Experiment gives Os (along c, 1000 K) a resistivity of 27 μΩ cm.

Experiment gives Sc (295 K) a resistivity of 61 μΩ cm.

Experiments find that Os (P63/mmc, hcp, 273 K) has a resistivity of 9.4 μΩ cm.

Experiment gives CrRh2Se4 (C2/m, Cr3S4 type, 298 K) a resistivity of 1000 μΩ cm.

Experiments find that Cu0.840Ni0.160 (273 K) has a resistivity of 20 μΩ cm.

Experiment gives Os (polycrystal, 273.2 K) a resistivity of 8.1 μΩ cm.

Experiment gives Au (given as electrical conductivity) a resistivity of 2.2 μΩ cm.

Experiments find that V5Si3 (tetragonal) has a resistivity of 114 μΩ cm.

Experiment gives Zn (273 K) a resistivity of 5.7 μΩ cm.

Experiment gives Sb (298 K) a resistivity of 40 μΩ cm.

Experiments find that Mo13Ge23 has a resistivity of 102 μΩ cm.

Experiment gives Sr a resistivity of 11 μΩ cm.

Experiments find that CoSi has a resistivity of 168 μΩ cm.

Experiments find that Ag (electrolytic silver, 1023 K) has a resistivity of 6.7 μΩ cm.

Experiments find that U (Cmcm, alpha, 300 K) has a resistivity of 30 μΩ cm.

Experiments find that TiN (cubic) has a resistivity of 25 μΩ cm.

Experiment gives Au (electrical conductivity) a resistivity of 2.3 μΩ cm.

Experiments find that PtSi (film, thin film, annealed at 700 °C) has a resistivity of 30 μΩ cm.

Experiment gives Pu (ideal, residual resistivity subtracted, 150 K) a resistivity of 153 μΩ cm.

Experiments find that Pu (673 K) has a resistivity of 102 μΩ cm.

Experiment gives Mo (ideal part, residual resistivity excluded, 273 K) a resistivity of 5 μΩ cm.

Experiments find that Cu0.99Ag0.01 (1 at.% impurity dissolved in Cu) has a resistivity of 1.9 μΩ cm.

Experiment gives Mn (polycrystal, γ, tetragonal, 273 K) a resistivity of 39 μΩ cm.

Experiment gives MgZn2 a resistivity of 16 μΩ cm.

Experiment gives Sr (78.2 K) a resistivity of 3.5 μΩ cm.

Experiments find that Ti45Nb40Si12B3 (amorphous) has a resistivity of 170 μΩ cm.

Experiments find that Al (ideally pure element, intrinsic part, 295 K) has a resistivity of 2.7 μΩ cm.

Experiments find that Cd (273 K) has a resistivity of 7.1 μΩ cm.

Experiments find that Zn (P63/mmc, hcp, 293 K) has a resistivity of 6.3 μΩ cm.

Experiment gives W2C (β, 293 K) a resistivity of 81 μΩ cm.

Experiments find that Ag (bulk metal, 293 K) has a resistivity of 1.6 μΩ cm.

Experiments find that Ga (along principal axis 3, 298 K) has a resistivity of 7.9 μΩ cm.